$E_g$(V₆O₁₃) = 0.12 eV. BaBi₂Nb₂O₉ has a 3.3 eV band gap. The valence and conduction bands of NbO₂ are separated by 0.88 eV. Another example is LaGaO₃, with a band gap of approximately 4.4 eV.